compound & method & linear thermal expansion coefficient [10⁻⁶/K] \\
\hline
ZrO2 (monoclinic, along c, 777 K) & experiment & 13 \\